composition & method & heat of fusion [kJ/mol] \\
\hline
NH3 (solid) & experiment & 5.52 \\
Hg (rhombohedral) & experiment & 2.352 \\
Au & experiment & 12.38 \\
I2 & experiment & 15.73 \\
Cs2ZrCl6 & experiment & 73 \\
CdSe & experiment & 43.9 \\
BaSi2O5 & experiment & 37.5 \\
Pu (ε) & experiment & 2.824 \\
Pd (Fm-3m, fcc) & experiment & 17 \\
Na2B4O7 & experiment & 81.2 \\
La2O3 & experiment & 75.4 \\
NH3 (solid) & experiment & 5.97 \\
H2SO4(H2O)4 & experiment & 30.64 \\
PbBi2Te4 & experiment & 154 \\
Na2SO4 & experiment & 23.8 \\
TeCl4 & experiment & 18.8 \\
Tl4SnS4 & experiment & 46.1 \\
KHSO4 & experiment & 16.6 \\
Zn & experiment & 7.38 \\
CdSe & experiment & 45.2 \\
Re2O7 & experiment & 63.22 \\
CoF2 & experiment & 59 \\
Sm & experiment & 8.36 \\
Sb & experiment & 21.98 \\